Measurements on Ga2O3 (C2/m, β, direct) yield a band gap of 4.9 eV.